Eu1.91Ce0.09Cu0.99Ni0.01O4 (I4/mmm, ceramic, T' structure) | experimental | unit cell a = 3.904 Å, c = 11.875 Å
KClO4 (orthorhombic) | experimental | unit cell a = 8.857 Å, b = 5.663 Å, c = 7.254 Å
Sr1.85Eu0.15FeMoO6 (I4/m, polycrystal, tetragonal double perovskite) | experimental | unit cell a = 5.569 Å, c = 7.897 Å
PtSb (hP4) | experimental | unit cell a = 4.14 Å